Gap
- dizirconium silicide (Zr2Si): 0 eV
- Zr2Ir: 0 eV